Measured properties

Measurements on FeSbTe (arsenopyrite type, 298 K) yield a unit cell of b = 6.45 Å.
Measurements on NiMn2O4 (Fd-3m) yield a unit cell of a = 8.399 Å.
Measurements on TiH1.99 (Fm-3m, cubic, defect CaF2 type) yield a unit cell of a = 4.454 Å.
By experiment, one obtains for RbO2 (I4/mmm, CaC2 type, larger face-centred tetragonal cell) a unit cell of a = 6.01 Å.